Laboratory data

- Hf (cubic): melting point (experimental) 2500 K
- AlCl3 (triple point, 1625 mm Hg): melting point (experimental) 465 K
- CaSiO3: melting point (experimental) 1800 K
- H2 (solid, triple point): melting point (experimental) 14 K
- Tl2Ba2O5 (congruent, in 1 atm oxygen): melting point (experimental) 1370 K
- Li3Bi: melting point (experimental) 1420 K
- Ca10(PO4)6F2 (apatite): melting point (experimental) 1930 K
- LaAl2: melting point (experimental) 1700 K
- KAg4I5 (P4332, α, cubic): melting point (experimental) 526 K
- FeSi: melting point (experimental) 1690 K
- SiRu (Pm-3m, CsCl type): melting point (experimental) 2070 K
- Na2Si2O5: melting point (experimental) 1150 K